Measured properties

CaCO3 (R-3c, calcite) | lab-measured | pressure derivative of the bulk modulus 4.2
(Mg0.91Fe0.09)2SiO4 (Fd-3m, ringwoodite, isothermal, converted from adiabatic) | lab-measured | pressure derivative of the bulk modulus 4.1
AlSb (4-coordinated) | lab-measured | pressure derivative of the bulk modulus 5.3
AgI (B3, low-pressure phase) | lab-measured | pressure derivative of the bulk modulus 1.7